compound	Debye temperature (measured) [K]
Sn (I41/amd, film, white tin, from resistance ratio between 293 and 78 K, resistivity, 78 to 293 K)	187
Pt (bulk value, not surface)	234
Dy (α', calorimetric, 0 K)	192
MgO (low-temperature limit, near 0 K, calorimetric)	946
Ar (solid, measured at about half the Debye temperature)	93
Hf (P63/mmc, α, c.p.h., 298 K)	213
Zr (P63/mmc, hcp, diffraction, 298 K)	267
Al (from low-temperature heat capacity, calorimetric)	428
C (Fd-3m, diamond, limit as T approaches 0 K)	2230
RbBr (from measurements near half the Debye temperature)	149
Cs (from low-temperature heat capacity, calorimetric)	38
BN (F-43m, zinc blende, low-temperature limit, from phonon density of states)	2000
KCl (Fm-3m, rock salt, elastic)	224
HfN (Fm-3m, B1, computed per mole of metal atoms, not per mole of all atoms, calorimetric)	421
Pt	236
Dy (from heat capacity at T near half the Debye temperature, calorimetric)	155
Ir ((110) face, effective bulk value, high-energy LEED limit, diffraction)	310
Y (α, elastic, 0 K)	258
Ho (hexagonal close-packed)	161
YNi5 (polycrystal, calorimetric)	449.8
K (Im-3m, bcc, T = 0 limit, from lattice heat capacity at fixed volume, calorimetric, 0 K)	90.6
Ni (polycrystal, from room-temperature elastic constants, elastic, 298 K)	435
BaFe2Se3 (powder, from Debye-model fit to temperature dependence of 57Fe centre shift)	435
Sc (low-temperature limit, calorimetric)	360
Ba8Cu5Si41 (type-I clathrate, diffraction)	456
Sn (I41/amd, white)	200
Ag (mostly from very low temperature heat capacity, calorimetric)	225
Cu (limit as T approaches 0 K)	343
Yb0.1Co4Sb12 (filled skutterudite, nominal filling, 7.6% void occupancy found, calorimetric)	281
Y2.7Ce0.3Fe5O12 (Fe at octahedral 16a site only)	380
C (diamond, natural diamond, extrapolated to 0 K, calorimetric)	2246
Bi2Sr2CaCu2O8 (ceramic, low-temperature limit, from T^3 term of fit; oxygen content 8+x, calorimetric)	253